Laboratory data

SiO2 (amorphous, at 486 nm, fused silica, Corning 7957) by measurement -> refractive index 1.4633
SiO2 (amorphous, at 1470 nm, vitreous silica, type III silica, 744 K) by measurement -> refractive index 1.45
Ce(NO3)4(H2O)5 (at 589 nm, greatest principal value) by measurement -> refractive index 1.691
Be3Ca4Zn2(PO4)6(H2O)9 (at 589 nm, middle principal value) by measurement -> refractive index 1.56
SiO2 (at 589 nm, tridymite, middle principal value) by measurement -> refractive index 1.475
LiTaO3 (at 1000 nm, in the basal plane) by measurement -> refractive index 2.14
TiO2 (P42/mnm, at 589 nm, rutile, average index) by measurement -> refractive index 2.71
SiO2 (at 632.8 nm, α-quartz, along c) by measurement -> refractive index 1.55